formula, source, defect level below the conduction band [eV]
"Si (acceptor (-/0), interstitial, for V)", experimental, 0.16
"SiC (P63mc, 4H, 0/- transition, cubic site, donor-like, semi-insulating, for hydrogenated carbon vacancy)", experimental, 1.26
"Ga2O3 (C2/m, β, Ga site, likely assignment, thermal activation energy, for Fe)", experimental, 0.77
"Si (acceptor, boron-doped silicon, for FeB pair)", experimental, 0.29
"Si (deeper electron trap E(260), for Ti-H complex)", experimental, 0.57
"KBr (thermal ionization energy of the metastable shallow state, not the F center ground state, for F center with shallowly trapped extra electron (bound polaron))", experimental, 0.17
"Ge (donor, optical ionization energy, for P)", experimental, 0.0125
"Si (Fd-3m, diamond, acceptor, for Zn)", experimental, 0.5
"C (Fd-3m, diamond, for P)", experimental, 0.6
"GaAs (film, apparent thermal activation energy, undoped MOCVD layer, for EL2 defect (arsenic antisite complex))", experimental, 0.8
"Si (donor 0/+, interstitial, for Ti)", experimental, 0.26
"GaN (donor, n-type, 0.7-1 MeV electron irradiated, for N vacancy)", experimental, 0.06
"ZnO (donor, neutral to singly ionised, approximate, for Zn interstitial)", experimental, 0.05
"GaAs (donor, for Pb)", experimental, 0.00577
"Si (double donor, singly ionized substitutional S+, +/2+, for S)", experimental, 0.59
"CdTe (deep donor, Cd site, for V)", experimental, 0.93
"SiC (R3m, 15R, donor, for N, 100 to 1000 K)", experimental, 0.04
"Ge (donor, charge transition uncertain, inferred from trapping at In probes, for self-interstitial)", experimental, 0.04
"Si (substitutional, for Au)", experimental, 0.55
"Si (negative-U center, for B interstitial)", experimental, 0.45
"GaAs (donor, shallower of two oxygen levels, for O)", experimental, 0.14
Si (for Pd), experimental, 0.22
"SiC (4H, EH7 centre, donor, n-type 20 um epilayer, for C vacancy)", experimental, 1.537
"SiC (4H, (0/-) transition, high-purity semi-insulating, approximate optical threshold, for C vacancy)", experimental, 1.1
"Ge (substitutional acceptor, 2-/3-, for Cu)", experimental, 0.26
"InP (deep acceptor, for Cr)", experimental, 0.4
Si (for vacancy-oxygen complex (A center)), experimental, 0.17
Si (for Pt), experimental, 0.22
"NaCl (optical ionisation threshold of F' centre (halogen vacancy with two electrons), not thermal depth, for F' center)", experimental, 1.2
"Si (acceptor, substitutional, one of two acceptor levels, for Co)", experimental, 0.41
"SiC (film, 4H, M1 peak of bistable M center, n-type, proton implanted, for C interstitial)", experimental, 0.42
"V2O5 (film, donor, thin film on quartz particles, for O vacancy)", experimental, 0.42